Experimental results

composition, source, density [g/cm³]
"CsBa2SnS4Cl (α, monoclinic)", measured, 4.2
"Zn (polycrystal, drawn hard)", measured, 7.1